In the laboratory, Ni48Mn39In12Si1 (Pm-3m, polycrystal, B2, ribbon annealed at 1173 K, 298 K) shows a unit cell of a = 2.992 Å. In the laboratory, Li0.5Cr0.5Fe2O4 (ceramic, spinel, after 50 MeV Li ion irradiation, 5E13 ions/cm2) shows a unit cell of a = 8.255 Å. According to lab measurements, CaNi5H1.06 (powder, β, Im2m setting) has a unit cell of a = 8.606 Å, b = 5.096 Å, c = 7.841 Å. In the laboratory, MgSb2O4 (PbPb2O4 type) shows a unit cell of a = 8.462 Å, c = 5.919 Å. In the laboratory, VS (P63/mmc, NiAs type, composition may deviate from nominal) shows a unit cell of a = 3.36 Å, c = 5.81 Å. In the laboratory, Tm2O3 (cubic) shows a unit cell of a = 10.541 Å. According to lab measurements, Rb2Mo6Se6 (P63/m, Tl2Mo6Se6 type) has a unit cell of a = 9.264 Å, c = 4.491 Å. In the laboratory, K2(UO2)2O3 shows a unit cell of a = 6.931 Å, b = 7.69 Å, c = 6.984 Å. According to lab measurements, SrLaAlO4 (film, 10 nm strained film on SrTiO3) has a unit cell of c = 12.55 Å. In the laboratory, N2 (β, hexagonal) shows a unit cell of a = 4.047 Å, c = 6.683 Å. In the laboratory, CaZrSi3O9(H2O)2 (calcium catapleiite) shows a unit cell of a = 7.4 Å, c = 10.07 Å. In the laboratory, Si (Fd-3m, diamond, table headed low temperature) shows a unit cell of a = 5.431 Å. In the laboratory, LiVO3 (monoclinic, C2/c cell setting) shows a unit cell of a = 10.158 Å, b = 8.418 Å, c = 5.885 Å. According to lab measurements, Pb3Si2O7 (R-3c) has a unit cell of a = 10.126 Å, c = 38.678 Å. In the laboratory, Sr6Y1.07Al0.93(BO3)6 (powder, hexagonal axes, flash synthesis) shows a unit cell of a = 12.194 Å, c = 9.102 Å. According to lab measurements, Cu1.8S (~C1) has a unit cell of a = 5.56 Å. In the laboratory, Ni12P5 (I4/m, LT, Ni12P5 type, annealed at 1050 C, with Ni2P) shows a unit cell of a = 8.646 Å. In the laboratory, H2O (R-3c, ice IV, metastable, at 1 atm, along a, 110 K) shows a unit cell of a = 8.74 Å. In the laboratory, PbBr2 (PbCl2 type) shows a unit cell of a = 4.72 Å, b = 8.04 Å, c = 9.52 Å. According to lab measurements, GaSn2V2 (Acam setting) has a unit cell of a = 6.719 Å, b = 18.798 Å, c = 5.603 Å. In the laboratory, PbFe0.5Nb0.5O3 (perovskite, cubic or pseudocubic cell) shows a unit cell of a = 4.01 Å. In the laboratory, FeNiN (filled-up AuCu I type (tP3)) shows a unit cell of a = 2.83 Å, c = 3.713 Å. According to lab measurements, FeLi(PO3)3 has a unit cell of a = 8.362 Å, b = 8.573 Å, c = 8.69 Å. In the laboratory, CuYO2 (R-3m, delafossite) shows a unit cell of a = 3.533 Å, c = 17.136 Å. According to lab measurements, Cs2LiBi(NO2)6 (J2_1 or related) has a unit cell of a = 10.96 Å. According to lab measurements, Ta (bcc) has a unit cell of a = 3.307 Å. According to lab measurements, ErSi (FeB type, high-temperature phase) has a unit cell of a = 7.772 Å, b = 3.785 Å, c = 5.599 Å. According to lab measurements, Sr2IrO4 (I41/acd, K2NiF4-related, tetragonal, approximate, rounded value) has a unit cell of a = 5.5 Å, c = 26 Å. In the laboratory, Ag0.68V2O5 shows a unit cell of a = 11.742 Å, b = 3.667 Å, c = 8.738 Å. According to lab measurements, Cu36.7Zn63.3 (γ, 293 K) has a unit cell of a = 8.87 Å. In the laboratory, Cu3Sb (hexagonal) shows a unit cell of a = 2.777 Å, c = 4.367 Å. According to lab measurements, LaMn3V4O12 (Im-3, cubic AA'3B4O12-type perovskite) has a unit cell of a = 7.485 Å.